{"formula": "ZnFeF5(H2O)7 (fit 2.5-50 K)", "source": "measured", "Curie-Weiss temperature [K]": -1.05}
{"formula": "Cr5S6 (fitted over 700-820 K and above 930 K)", "source": "measured", "Curie-Weiss temperature [K]": -1020}
{"formula": "U3Sb4", "source": "measured", "Curie-Weiss temperature [K]": 155}
{"formula": "CeZn (Pm-3m, CsCl type)", "source": "measured", "Curie-Weiss temperature [K]": 18}
{"formula": "Sc2MnRh5B2", "source": "measured", "Curie-Weiss temperature [K]": 217}
{"formula": "NdFe4As12 (Im-3, filled skutterudite, Curie-Weiss fit between 20 and 37 K)", "source": "measured", "Curie-Weiss temperature [K]": 13.6}
{"formula": "Ni (fit over 925 to 1200 C)", "source": "measured", "Curie-Weiss temperature [K]": 538}
{"formula": "Nd (α, fit 290-500 K)", "source": "measured", "Curie-Weiss temperature [K]": -15}
{"formula": "CsCoF3", "source": "measured", "Curie-Weiss temperature [K]": -60}
{"formula": "LaMnO3 (nonstoichiometric, 37.1% Mn4+, high-temperature phase)", "source": "measured", "Curie-Weiss temperature [K]": 355}
{"formula": "CePdSi3 (I4mm, BaNiSn3 type)", "source": "measured", "Curie-Weiss temperature [K]": -26}
{"formula": "CuSO4(H2O)5 (field parallel to the near-uniaxial magnetic axis)", "source": "measured", "Curie-Weiss temperature [K]": -4.5}
{"formula": "Ni0.533Pt0.467 (chemically disordered)", "source": "measured", "Curie-Weiss temperature [K]": 136}
{"formula": "Fe0.06Co0.94As3 (Im-3, skutterudite)", "source": "measured", "Curie-Weiss temperature [K]": -215}
{"formula": "Mg0.94Cr2O3.94 (fit 150-300 K)", "source": "measured", "Curie-Weiss temperature [K]": -396}
{"formula": "HoB4 (P4/mbm, along c)", "source": "measured", "Curie-Weiss temperature [K]": -9.8}